Al2(PO4)(VO4)(H2O)6 (metaschoderite) by measurement -> monoclinic angle β 79 °